Measured properties

[experimental] CsCl (Pm-3m, CsCl type, adiabatic, 298 K): elastic constant C44 = 8 GPa
[experimental] TiO2 (tetragonal): elastic constant C44 = 124 GPa
[experimental] W: elastic constant C44 = 163 GPa
[experimental] Rh (Fm-3m, fcc, 300 K): elastic constant C44 = 184 GPa
[experimental] NH4Al(SO4)2(H2O)12 (298 K): elastic constant C44 = 8.1 GPa
[experimental] CsCl (Pm-3m, CsCl type, adiabatic, 286 K): elastic constant C44 = 8.2 GPa
[experimental] CdS: elastic constant C44 = 15 GPa
[experimental] AgMg (Pm-3m, B2, 298 K): elastic constant C44 = 48 GPa
[experimental] La2CuO4 (297 K): elastic constant C44 = 66 GPa
[experimental] Mg: elastic constant C44 = 19 GPa
[experimental] NaCl (Fm-3m, rocksalt): elastic constant C44 = 13 GPa
[experimental] SrTiO3 (cubic, 298 K): elastic constant C44 = 124 GPa
[experimental] Ti0.596Nb0.404 (annealed 65 h at 1700 C): elastic constant C44 = 40 GPa
[experimental] Dy (hexagonal, 298 K): elastic constant C44 = 24 GPa
[experimental] Rb (Im-3m, bcc): elastic constant C44 = 1.6 GPa
[experimental] CaMoO4 (I41/a, powellite, 298 K): elastic constant C44 = 37 GPa
[experimental] Zn (77 K): elastic constant C44 = 45 GPa
[experimental] ZnS (F-43m, zincblende): elastic constant C44 = 45 GPa
[experimental] Al (adiabatic, 773 K): elastic constant C44 = 21 GPa
[experimental] Th (Fm-3m, α, fcc, 160 K): elastic constant C44 = 48 GPa
[experimental] Li2SO4 (fcc, 920 K): elastic constant C44 = 12 GPa
[experimental] Fe2.22Mg0.60Ca0.09Mn0.09Al2Si3O12 (garnet, 298 K): elastic constant C44 = 93 GPa
[experimental] RbCl (300 K): elastic constant C44 = 4.7 GPa
[experimental] KCl (Fm-3m, rocksalt, low-temperature limit): elastic constant C44 = 6.7 GPa